Task: give the experimental result for Co58Fe5Ni10Si16B11 (amorphous).
Answer: spin-wave stiffness 143 meV Å²

Q: What spin-wave stiffness has been measured for Fe0.614Ni0.386?
A: 123.7 meV Å².